- Ca2B5SiO9(OH)5 (howlite): density (experimental) 2.6 g/cm³
- CaSO4(H2O)2 (C2/c, gypsum, calculated from X-ray cell): density (experimental) 2.3 g/cm³